formula	density (measured) [kg/m³]
CaSO4 (anhydrite)	2970
Al2O3 (ceramic, 99% alumina)	3970
La2O3	6560
ZnMn3O7(H2O)3 (P-1, chalkophanite)	3980
Ho (298 K)	8795
Al2O3 (ceramic, 293.15 K)	3984
(Fe0.76Mg0.21Ca0.03)3Al2Si3O12 (Ia-3d, garnet)	4160
W (293 K)	19000
ZnAl2O4 (Fd-3m, gahnite, 293 K)	4602
Zn (cph)	7130
Si (polycrystal, polysilicon)	2330
Au0.9405Cu0.0595 (293 K)	18840
ZrN	7349
Zr0.83Ce0.17O2 (P42/nmc, ceramic, tetragonal, X-ray density, 298 K)	6264.5
Bi (solid at melting point, 544 K)	9740
Mg (150 K)	1760
Na (293 K)	975
AlB2 (P6/mmm, AlB2 type)	3190
Ga (298 K)	5905
Tb(OH)3 (P63/m, hexagonal)	5660
C (amorphous, film, a-C, dc sputtered with simultaneous Ar ion bombardment)	2200
Ce (β, 298 K)	6749
BeSO4(H2O)4 (283.65 K)	1713
Ta2O	15500